Experimental results

## Fe0.926Si0.074 (K1, 3.85 percent Si taken as weight percent)
Measured results
magnetic anisotropy constant: 0.0272 MJ/m³

## Co0.1Ni0.9 (293 K)
Measured results
magnetic anisotropy constant: 0.0016 MJ/m³

## CoFe2O4 (298 K)
Measured results
magnetic anisotropy constant: 0.26 MJ/m³

## Fe (Im-3m, α)
Measured results
magnetic anisotropy constant: 0.0476 MJ/m³

## Co0.0074Mg0.75Mn0.53Fe1.71O3.9674 (Fd-3m, spinel, K1, 88 K)
Measured results
magnetic anisotropy constant: -0.0109 MJ/m³

## Ni (Fm-3m, fcc, cubic K1, 298 K)
Measured results
magnetic anisotropy constant: -0.0057 MJ/m³

## Y1.2Ca0.75Sm0.3Tm0.75Fe4.25Ge0.75O12 (Ia-3d, film, garnet, growth-induced uniaxial Ku, epitaxial film, 1.62 um thick)
Measured results
magnetic anisotropy constant: 0.00389 MJ/m³

## Fe0.6Ni0.4 (P4/mmm, film, L1_0, uniaxial Ku, partially ordered)
Measured results
magnetic anisotropy constant: 0.93 MJ/m³

## Y3Fe5O12 (K1, doped with 0.17 wt% Ru and 0.13 wt% Zn, 295 K)
Measured results
magnetic anisotropy constant: 0.0021 MJ/m³

## NiFe2O4 (cubic ferrite, 77 K)
Measured results
magnetic anisotropy constant: -0.0087 MJ/m³

## Co (P63/mmc, hcp, uniaxial Ku)
Measured results
magnetic anisotropy constant: 0.45 MJ/m³

## Ni0.796Fe0.204 (furnace cooled, more nearly disordered, 298 K)
Measured results
magnetic anisotropy constant: -0.001 MJ/m³

## Pr2Fe14B (P42/mnm, 4.2 K)
Measured results
magnetic anisotropy constant: 18.4 MJ/m³

## Fe0.208Co0.148Ni0.644 (K1; composition converted from mass %, 473 K)
Measured results
magnetic anisotropy constant: -0.0001 MJ/m³

## Fe0.10Co0.20Ni0.70 (Fm-3m, fcc, K1; alloy percentages not stated as at.% or wt.%, 295 K)
Measured results
magnetic anisotropy constant: -0.0029 MJ/m³

## Th2Fe14B (4.2 K)
Measured results
magnetic anisotropy constant: 1.6 MJ/m³